| compound | band gap [eV], measured |
|---|---|
| SnS (orthorhombic, indirect, approximate) | 1.0 |
| PdPS (thermal gap, twice the activation energy, resistivity vs temperature, 300 to 450 K) | 1.4 |
| CdTe | 1.6 |
| PbSe (77 K) | 0.17 |
| SiO2 (amorphous, approximate, nearly 9) | 9.0 |
| CdSnSBr2 (orthorhombic) | 2.72 |
| Ag3.99Ba6Sn4.00S16 (cubic) | 2.37 |
| GaAs (direct, unstrained) | 1.42 |
| Ga2Te3 (zincblende, 298 K) | 1.35 |
| YH3 (hexagonal) | 2.6 |
| CsGeB3O7 (Pna21) | 5.76 |
| MgO (rocksalt, 300 K) | 7.77 |
| GaSe (298 K) | 2.05 |
| Al0.3Ga0.7As (film, approximate, barrier layer of laser heterostructure, nominal composition, surface photovoltage spectroscopy, 298 K) | 1.73 |
| InSb (thermal gap, 298 K) | 0.18 |
| GaP (F-43m, zincblende, indirect, extrapolated to 0 K, from exciton data, wavelength modulated transmission, 0 K) | 2.35 |
| Bi2Te3 (rhombohedral) | 0.13 |
| AgGaS2 (298 K) | 2.75 |
| Ga0.52In0.48P (film, partially CuPt-ordered epilayer on GaAs(001), 7° offcut to [111]A, photoluminescence excitation, 5 K) | 2.01 |
| CsSb (P212121) | 0.61 |
| GaN (P63mc, wurtzite, near-band-edge emission peak energy, epitaxial microdisks, photoluminescence, 298 K) | 3.38 |
| ZnS (F-43m, sphalerite, direct, 298 K) | 3.73 |
| CdS (low temperature, exciton energy plus binding energy, exciton spectroscopy) | 2.58 |
| AlN (P63mc, wurtzite, conduction-band minimum at Gamma, 298 K) | 6.28 |